Reported measurements

By experiment, one obtains for NaBeCaSi2O6F (at 589 nm, leucophane, middle principal value) a refractive index of 1.591. By experiment, one obtains for ZnS (at 9000 nm) a refractive index of 2.2128. Measurements on Ag (at 4500 nm) yield a refractive index of 4.49. By experiment, one obtains for ZnSe (film, at 600 nm, 37 nm thick, sputtered at 60 W) a refractive index of 2.723. By experiment, one obtains for SiC (R3m, at 467 nm, 15R, in the basal plane) a refractive index of 2.7081. By experiment, one obtains for CsI (at 589 nm, 8-coordinated Cs) a refractive index of 1.788. Measurements on CoTh(NO3)6(H2O)8 (at 589 nm, greatest principal value) yield a refractive index of 1.54. Measurements on Ag (film, at 1500 nm, evaporated) yield a refractive index of 0.45. By experiment, one obtains for Pb5(AsO3)3Cl (at 687 nm, finnemanite, along c) a refractive index of 2.2594. By experiment, one obtains for ZnS (at 4000 nm) a refractive index of 2.2527. By experiment, one obtains for AgGaS2 (at 488 nm, along c) a refractive index of 2.722. By experiment, one obtains for Bi12TiO20 (at 632.8 nm) a refractive index of 2.56. By experiment, one obtains for (PbMg0.3333Nb0.6667O3)0.65(PbTiO3)0.35 (at 633 nm, poled along <001>, along c, 298 K) a refractive index of 2.588. Measurements on ThO2 (film, at 550 nm) yield a refractive index of 1.86. Measurements on NaCl (infrared optical material) yield a refractive index of 1.49. By experiment, one obtains for InAs (at 193 nm, 298 K) a refractive index of 1.6. Measurements on SbSI (at 633 nm, ferroelectric, along a, 285 K) yield a refractive index of 2.87. Measurements on BaZnF4 (Cmc21, along polar a axis (A21am setting), middle principal value) yield a refractive index of 1.5155. By experiment, one obtains for SiO2 (amorphous, fused silica, nominal over transparency range) a refractive index of 1.46. By experiment, one obtains for Ir (at 886 nm) a refractive index of 2.72. By experiment, one obtains for AlF3 (R32, at 589 nm, D0_14 type, along c) a refractive index of 1.377. Measurements on Al2O3 (R-3c, at 590 nm, corundum, ruby, along c) yield a refractive index of 1.762. By experiment, one obtains for Be3Al2Si6O18 (P6/mcc, at 589 nm, beryl, goshenite, low alkali, in the basal plane) a refractive index of 1.568. By experiment, one obtains for Mn3B4O9 (at 589 nm, middle principal value, 298 K) a refractive index of 1.738.